Laboratory data

## Pr0.67Ba0.22Sr0.11MnO3 (Pnma, orthorhombic perovskite, in 0.05 T)
Measured results
Curie temperature: 216 K

## EuS
Measured results
Curie temperature: 16 K

## Lu3Fe5O12 (garnet)
Measured results
Curie temperature: 549 K

## La0.6Sr0.2Ba0.2MnO3 (perovskite)
Measured results
Curie temperature: 354 K

## NiFe2O4 (spinel)
Measured results
Curie temperature: 858 K

## PrCo2B2 (I4/mmm, polycrystal, body-centred tetragonal)
Measured results
Curie temperature: 16 K

## CoS2
Measured results
Curie temperature: 118 K

## Co0.7Zn0.3Fe2O4 (Fd-3m, spinel)
Measured results
Curie temperature: 613 K

## Dy (P63/mmc, α, hcp, on heating, to antiferromagnetic)
Measured results
Curie temperature: 91 K

## Er
Measured results
Curie temperature: 20 K

## La0.67Ba0.33MnO3 (ceramic)
Measured results
Curie temperature: 343 K

## Ru2FeSn (Heusler)
Measured results
Curie temperature: 593 K

## MnFe2O4
Measured results
Curie temperature: 570 K

## Gd3AlFe4O12
Measured results
Curie temperature: 435 K

## Ni2MnGa0.725Fe0.275 (coincides with martensitic transition)
Measured results
Curie temperature: 395 K

## Cu2MnSn (L21)
Measured results
Curie temperature: 503 K

## SrFe12O19 (P63/mmc, magnetoplumbite)
Measured results
Curie temperature: 753 K

## BaFe18O27
Measured results
Curie temperature: 728 K

## Y3AlFe4O12
Measured results
Curie temperature: 415 K

## ErRh4B4 (re-entrant, superconductivity lost below this)
Measured results
Curie temperature: 0.9 K

## Fe88Zr12 (amorphous, melt-spun ribbon, magnetic ordering temperature)
Measured results
Curie temperature: 265 K

## MnP (orthorhombic)
Measured results
Curie temperature: 290 K

## La0.75Ba0.25Mn0.75Ti0.25O3 (practically independent of composition)
Measured results
Curie temperature: 140 K

## EuS0.9895Cl0.0105 (Fm-3m, rock-salt)
Measured results
Curie temperature: 47 K

## Er0.86Gd0.14Al2 (Fd-3m, polycrystal, MgCu2 type, approximate; broad zero-field heat capacity anomaly at 15 to 30 K)
Measured results
Curie temperature: 40 K

## CeNi0.4Cu0.6 (spin-glass state above Tc up to 2 K)
Measured results
Curie temperature: 1.1 K

## CoS2
Measured results
Curie temperature: 124 K

## CrSBr (monolayer, exfoliated monolayer)
Measured results
Curie temperature: 146 K

## Ni3B7O13I (boracite, paramagnetic cubic to ferromagnetic monoclinic transition)
Measured results
Curie temperature: 62 K

## BaFe12O19 (P63/mmc, magnetoplumbite, spontaneous magnetization perpendicular to c, in the basal plane)
Measured results
Curie temperature: 710 K

## Pr2(Co0.25Fe0.75)17
Measured results
Curie temperature: 739 K

## TbCo2B2C
Measured results
Curie temperature: 6.6 K